Measured properties

Mg3Si4O10(OH)2 (talc 2M1) | measured | unit cell a = 5.287 Å, b = 9.158 Å, c = 18.95 Å
Pd3H4 (cP*, high-temperature (> 923 K)) | measured | unit cell a = 2.995 Å
Ca10(PO4)6CO3 (apatite, 5.83 wt% CO3, substituting for OH) | measured | unit cell a = 9.57 Å, c = 6.86 Å
Co3B (D0_11) | measured | unit cell a = 5.232 Å, b = 6.636 Å, c = 4.418 Å
Rh0.7Cr0.3 (ε hcp, quenched from 900 C) | measured | unit cell a = 2.687 Å, c = 4.287 Å
Cr5Al8 (R3m, D8_10 type) | measured | unit cell a = 12.72 Å, c = 7.93 Å
Na3Mo2P2O11(OH)(H2O)2 | measured | unit cell a = 8.128 Å, b = 13.23 Å, c = 11.441 Å
Co0.3Pt0.7 (fcc, disordered, quenched from above 800 C) | measured | unit cell a = 3.829 Å
Gd2Fe14B (tetragonal R2Fe14B) | measured | unit cell a = 8.79 Å, c = 12.09 Å
Er2Co3Ge5 (Lu2Co3Si5 type) | measured | unit cell a = 9.601 Å, b = 11.78 Å, c = 5.68 Å
NaCeSe2 (R-3m, α-NaFeO2 type, hexagonal axes) | measured | unit cell a = 4.303 Å
VO2 (I4/mmm, C, tetragonal) | measured | unit cell a = 3.721 Å
SrRuO3 (orthorhombic, Pnma setting) | measured | unit cell a = 5.568 Å, b = 7.845 Å, c = 5.532 Å
RbCsZnCl4 | measured | unit cell a = 9.567 Å, b = 7.347 Å, c = 12.707 Å
K3Yb(OB(OH)2)2(HOPO3)2 (trigonal) | measured | unit cell a = 5.681 Å, c = 36.594 Å
Nb0.533Zr0.396Ta0.071 (bcc, as cast) | measured | unit cell a = 3.385 Å
CoSn2 (tetragonal) | measured | unit cell a = 6.361 Å, c = 5.45 Å
TiSi2 (orthorhombic) | measured | unit cell c = 8.551 Å
NiO (cubic) | measured | unit cell a = 4.177 Å
ZrO2 (P42/nmc, tetragonal, 1666 K) | measured | unit cell a = 3.653 Å, c = 5.293 Å
Br2 | measured | unit cell a = 6.737 Å, b = 4.548 Å, c = 8.761 Å
LiInP2O7 (LiFeP2O7 type) | measured | unit cell a = 7.084 Å, b = 8.436 Å, c = 4.908 Å
CrHo4S7 (Y5S7 type) | measured | unit cell a = 12.56 Å, b = 3.77 Å, c = 11.32 Å
Se (hexagonal) | measured | unit cell a = 4.363 Å, c = 4.959 Å